As measured, Ga2Se3 (R-3m, tetradymite type, high-pressure phase) is found to have a unit cell of a = 3.99 Å, c = 27.8 Å.
As measured, Nd6Al3.33Se14 (hexagonal Ce6Al3.33S14 type) is found to have a unit cell of a = 10.23 Å, c = 6.19 Å.
As measured, TiFe6Ge6 (P6/mmm, polycrystal, Fe3Mn4Ge6 type) is found to have a unit cell of a = 5.02 Å, c = 8.01 Å.
Pb4Gd6(SiO4)6(OH)2 (P63/m, apatite) was studied experimentally, and its unit cell equals a = 9.72 Å, c = 6.99 Å.
Bi4Ge3O12 (I-43d, eulytite type) was studied experimentally, and its unit cell equals a = 10.53 Å.
SrAl4 (I4/mmm, BaAl4 type) was studied experimentally, and its unit cell equals a = 4.46 Å.
Be (hexagonal, two atoms per cell, X-ray value from 1930s, angstrom probably kX unit) was studied experimentally, and its unit cell equals c = 3.57 Å.
As measured, NdFe12B6 (R-3m, SrNi12B6 type) is found to have a unit cell of a = 9.61 Å, c = 7.54 Å.
As measured, Fe15.3Mn1.7Gd2 (R-3m, powder, Th2Zn17 type) is found to have a unit cell of a = 8.53 Å, c = 12.42 Å.
Mg2Na3P5O16 was studied experimentally, and its unit cell equals a = 18.62 Å, b = 6.84 Å, c = 5.17 Å.
As measured, Cr3Ge (Pm-3n, A15) is found to have a unit cell of a = 4.63 Å.
As measured, CsI (Pm-3m, CsCl type) is found to have a unit cell of a = 4.57 Å.